Reported measurements

composition, source, shear modulus [GPa]
"MgO (periclase, Voigt-Reuss-Hill average, 298 K)", measured, 129.4
"Cu (polycrystal, wire, before stretching)", measured, 43.4
Cu (fcc), measured, 50
"Mg (polycrystal, 99.9+% purity)", measured, 16.7